The bandgap is 3.3 eV in tetrapotassium hexaniobate (K4Nb6O17), against 0.38 eV in NbS3 (P21/m).